Experimental results

In the laboratory, BaB8O11(OH)4 (P21/c, calculated from X-ray cell, 173 K) shows a density of 2.806 g/cm³.

According to lab measurements, Ni has a density of 8.909 g/cm³.

In the laboratory, TiF2 (powder, 298 K) shows a density of 3.79 g/cm³.

According to lab measurements, ZnS (grade ZnS(m)) has a density of 4.09 g/cm³.

According to lab measurements, Fe3O4 (magnetite) has a density of 5.13 g/cm³.

In the laboratory, La0.8Ca0.2Cr0.78Co0.1Cu0.12O3 (powder, orthorhombic perovskite, X-ray density) shows a density of 6.37 g/cm³.

According to lab measurements, CaO (relative to water at 25 C, possible slight surface hydration) has a density of 3.313 g/cm³.

In the laboratory, CaTiO3 (perovskite, specific gravity) shows a density of 3.974 g/cm³.